K0.3MoO3
Energy gap: 0.15 eV

KCeSe₄
Energy gap: 1.59 eV